composition & method & heat capacity [J/(mol K)] \\
\hline
PbS (298 K) & experiment & 50.25 \\
FeCO3 (298 K) & experiment & 83.3 \\
In (298 K) & experiment & 26.4 \\
Mn (mean over 0-100 °C, 273 to 373 K) & experiment & 26.4 \\
CuS (P63/mmc, covellite, 298 K) & experiment & 47.53 \\
SnO (298 K) & experiment & 44 \\
CaMg(CO3)2 (R-3, powder, dolomite, 297.89 K) & experiment & 157.7 \\
VCl2 (298.15 K) & experiment & 72.2 \\
(AlF3)2(H2O)7 (308 K) & experiment & 420 \\
Sb & experiment & 24.4 \\
YBa2Cu3O6.9 (ceramic, orthorhombic, 297 K) & experiment & 286 \\
LiAlH4 (298 K) & experiment & 83.18 \\